Experimental results

composition, source, standard entropy [cal/(mol K)]
Se (298.15 K), lab-measured, 10.144
AlN (298.15 K), lab-measured, 4.804
"P (Cmce, black, orthorhombic, 298.15 K)", lab-measured, 5.457
Ca2Fe2O5 (298 K), lab-measured, 45.12
CrB2 (298 K), lab-measured, 9.32
"Ag2S (rhombic α, 298 K)", lab-measured, 34.8
"PbSe (Fm-3m, NaCl type, 298 K)", lab-measured, 24.5
InAs (298 K), lab-measured, 17.85